Task: give the experimental result for U (Im-3m, γ, for Cr, 1053 to 1353 K).
Answer: diffusion prefactor D0 0.0054 cm²/s

Task: give the experimental result for Y (P63/mmc, α, hcp (A3), for Y, in the basal plane, 1173 to 1573 K).
Answer: diffusion prefactor D0 5.2 cm²/s

Task: give the experimental result for Ta (below 600 K, for D).
Answer: diffusion prefactor D0 0.00046 cm²/s

Q: What diffusion prefactor D0 has been measured for CdS (for Li, 883 to 1233 K)?
A: 3e-06 cm²/s.

Q: What diffusion prefactor D0 has been measured for Y0.6Zr0.7O2.3 (Fm-3m, ceramic, cubic fluorite, sintered at 2200 C, for O)?
A: 0.00367 cm²/s.

Q: What diffusion prefactor D0 has been measured for Ge (interstitial solute, for He)?
A: 0.0018 cm²/s.

Task: give the experimental result for SiO2 (amorphous, fused quartz, isotope 22Ne, for Ne, 713 to 1258 K).
Answer: diffusion prefactor D0 0.000208 cm²/s

Task: give the experimental result for Fe80Co20 (polycrystal, for Co, 1233 to 1493 K).
Answer: diffusion prefactor D0 0.31 cm²/s

Task: give the experimental result for ZnSb (polycrystal, lattice term, above 400 C, for Sn, 673 to 773 K).
Answer: diffusion prefactor D0 2.3 cm²/s

Task: give the experimental result for Cu0.92Si0.08 (for Si).
Answer: diffusion prefactor D0 18.6 cm²/s

Q: What diffusion prefactor D0 has been measured for Au (for Au, 873 to 1227 K)?
A: 0.031 cm²/s.

Q: What diffusion prefactor D0 has been measured for Co0.798Ni0.202 (for Ni, 1137 to 1261 K)?
A: 1.66 cm²/s.

Q: What diffusion prefactor D0 has been measured for CaTiSiO5 (titanite, 3He, for He)?
A: 135 cm²/s.

Task: give the experimental result for K (bcc, for K).
Answer: diffusion prefactor D0 0.16 cm²/s

Task: give the experimental result for Cu0.525Zn0.475 (Im-3m, β, A2 bcc, 47-48 at% Zn, disordered, for Zn, 772 to 991 K).
Answer: diffusion prefactor D0 0.0035 cm²/s

Task: give the experimental result for CsCl (polycrystal, α, pressed powder, for Cl, 738 to 893 K).
Answer: diffusion prefactor D0 0.7 cm²/s

Q: What diffusion prefactor D0 has been measured for Mo0.83Cr0.17 (for Cr, 1473 to 1623 K)?
A: 4.3 cm²/s.

Task: give the experimental result for Ge (for Bi, 923 to 1123 K).
Answer: diffusion prefactor D0 3.3 cm²/s

Task: give the experimental result for Si (intrinsic doping conditions, for In).
Answer: diffusion prefactor D0 1.2 cm²/s

Q: What diffusion prefactor D0 has been measured for Si (singly positive vacancy term, at n = ni, for In)?
A: 0.6 cm²/s.

Q: What diffusion prefactor D0 has been measured for Si (for H, 393 to 1480 K)?
A: 0.6 cm²/s.

Q: What diffusion prefactor D0 has been measured for Si (interstitial diffusion, for Ti, 1223 to 1473 K)?
A: 0.0145 cm²/s.

Q: What diffusion prefactor D0 has been measured for GaAs (interstitial diffusion, for Cu)?
A: 0.03 cm²/s.

Task: give the experimental result for CdSe (chemical interdiffusion, Cd into CdSe, Cd-rich atmosphere, for Cd, 1173 to 1373 K).
Answer: diffusion prefactor D0 3000000 cm²/s